formula	Curie temperature (lab-measured) [K]
RbMg0.65Co0.35F3 (6H)	10
Cr2Ge2Te6 (bilayer)	28
La0.81Sr0.19Mn0.9Ga0.1O3 (ceramic, rhombohedral, as-sintered, oxygen excess (O3+γ))	192